Experimental results

- CaMg(B3O4(OH)3)2(H2O)3 (P2/c, hydroboracite, calculated from X-ray cell): density (measured) 2.17 g/cm³
- PbCl2 (323 K): density (measured) 5.872 g/cm³
- Lu2Si2O7 (monoclinic, Ce-doped scintillator host): density (measured) 6.2 g/cm³
- Al2O3 (polycrystal, FP alumina fiber): density (measured) 3.95 g/cm³
- BaB2O4(H2O) (298 K): density (measured) 3.3 g/cm³
- MgSiO3 (Pbca, enstatite (orthorhombic), synthetic): density (measured) 3.18 g/cm³
- GaSb (F-43m, sphalerite): density (measured) 5.65 g/cm³
- KAl2(AlSi3O10)(OH)2 (C2/c, muscovite, 298 K): density (measured) 2.831 g/cm³